[experimental] Mn5N2 (for Mn, 93 to 803 K): effective paramagnetic moment = 3.94 μB
[experimental] Dy0.4Ho0.6Al2 (average per rare-earth atom): effective paramagnetic moment = 10.6 μB
[experimental] EuRu4P12 (Im-3, filled skutterudite, for Eu): effective paramagnetic moment = 7.8 μB
[experimental] GdC2 (for Gd, 293 K): effective paramagnetic moment = 7.59 μB
[experimental] ReCl6 (Curie-Weiss fit, for Re, 98 to 297 K): effective paramagnetic moment = 2.07 μB
[experimental] CrCl3 (for Cr): effective paramagnetic moment = 3.82 μB
[experimental] TmFe2Ge2 (for Tm): effective paramagnetic moment = 5.89 μB
[experimental] PrAu2Si2 (for Pr): effective paramagnetic moment = 3.58 μB